Measured properties

According to lab measurements, Cu2Mg2(PO4)2(OH)2(H2O)5 (nissonite) has a monoclinic angle β of 100 °.

In the laboratory, CaV6O16(H2O)3 (metahewettite) shows a monoclinic angle β of 95 °.